## LaB6 (200 K)
Experimental results
elastic constant C12: 18 GPa

## ZnTe (F-43m, zincblende, 298 K)
Experimental results
elastic constant C12: 40.8 GPa

## InSb (F-43m, zincblende, 298 K)
Experimental results
elastic constant C12: 36.65 GPa

## Ni (Fm-3m, fcc)
Experimental results
elastic constant C12: 158 GPa

## Al (298 K)
Experimental results
elastic constant C12: 60.4 GPa

## CsCl
Experimental results
elastic constant C12: 9 GPa

## Ce (Fm-3m, γ)
Experimental results
elastic constant C12: 10.2 GPa

## Ag
Experimental results
elastic constant C12: 90 GPa